{"formula": "Fe (austenite, for C)", "source": "experimental", "activation energy of diffusion [kJ/mol]": 142}
{"formula": "Zr (interstitial H, Zr-0.89% H, relaxation peak at 1 Hz, for H, 228 K)", "source": "experimental", "activation energy of diffusion [kJ/mol]": 48}